Measured properties

| composition | melting point [°C], measured |
|---|---|
| Pb3O4 | 830 |
| Mo2S3 (P21/m, monoclinic) | 1807 |
| Ca2Si4Al3GaO16 (approximate) | 1495 |
| NbI5 | 327 |
| GaAs (approximate, under arsenic vapour pressure) | 1240 |
| MoOF4 | 97.2 |
| Ca3Si2O7 (incongruent, to Ca2SiO4 and liquid) | 1475 |
| BeO | 2507 |
| Nb0.79Ga0.21 (Pm-3n, A15, incongruent, peritectic) | 1860 |
| Mo | 2626 |
| TiN (approximate) | 2940 |
| Cr2N (hexagonal) | 1590 |
| ZrB2 (congruent) | 3200 |
| UN (Fm-3m, NaCl type, at 2.5 atm) | 2850 |
| Co(NO3)2(H2O)6 (C2/c) | 57 |
| SrS4(H2O)6 | 25 |
| Cs3BiCl6 (α) | 670 |
| NiTe2 (hexagonal) | 705 |
| Cs2O3 (I-43d, cubic Th3P4 type) | 400 |
| ZnCl2 | 310 |
| As2O3 (claudetite) | 313 |
| InBi (tetragonal) | 110 |
| BiIn | 110 |
| CuSbS2 | 542 |
| CuCN (in nitrogen) | 473 |
| Na2Sn | 477 |
| Na2SO4(H2O)10 (incongruent, with nucleator and thickener) | 32 |
| SrBAsO5 (incongruent) | 1100 |
| GeI4 | 145 |
| USi | 1575 |
| Cs0.5Rb0.5 (minimum of solid-solution melting curve) | 9 |
| CeTl3 (Pm-3m, AuCu3 type) | 1070 |